Q: What melting point has been measured for MgCl2(H2O)6?
A: 120 °C.